Laboratory data

## Er (P63/mmc, hcp)
Experimental results
unit cell: c = 5.58 Å

## Al1.95Cr0.04Fe0.01SiO5 (powder, kyanite, natural crystal, triclinic)
Experimental results
unit cell: a = 7.113 Å, b = 7.86 Å, c = 5.57 Å

## HoO(OH) (monoclinic)
Experimental results
unit cell: a = 5.96 Å, b = 3.63 Å, c = 4.29 Å

## NbN (fcc, 298 K)
Experimental results
unit cell: a = 4.393 Å

## LaGaO3 (orthorhombic perovskite-like)
Experimental results
unit cell: a = 5.526 Å, b = 5.473 Å, c = 7.767 Å

## ThCl4 (tetragonal)
Experimental results
unit cell: a = 8.473 Å, c = 7.468 Å

## Au2Er (I4/mmm, CaC2 type)
Experimental results
unit cell: a = 3.665 Å, c = 8.932 Å

## Mn(H2PO4)2(H2O)2 (P21/n setting)
Experimental results
unit cell: a = 5.377 Å, b = 10.17 Å, c = 7.315 Å